{"formula": "Cs2Au2Br6", "source": "experimental", "band gap [eV]": 1.6}
{"formula": "SiC (F-43m, 3C, indirect, exciton energy gap (exciton binding energy not added), optical absorption, 4.2 K)", "source": "experimental", "band gap [eV]": 2.4}
{"formula": "GaAs (zincblende, direct)", "source": "experimental", "band gap [eV]": 1.5}
{"formula": "Kr (Fm-3m, fcc)", "source": "experimental", "band gap [eV]": 11.6}
{"formula": "Cs2AgSbBr6 (double perovskite, indirect)", "source": "experimental", "band gap [eV]": 1.6}
{"formula": "AgGaGe4S10 (orthorhombic, after annealing)", "source": "experimental", "band gap [eV]": 2.9}
{"formula": "LiGaTe2 (I-42d, chalcopyrite, 298 K)", "source": "experimental", "band gap [eV]": 2.4}
{"formula": "Zn0.94Mg0.06O (film, sputtered film)", "source": "experimental", "band gap [eV]": 3.4}